| composition | activation energy of diffusion [eV], lab-measured |
|---|---|
| Si (for Si, 1493 to 1673 K) | 4.9 |
| W (Im-3m, bcc, lattice self-diffusion, for W) | 6.1 |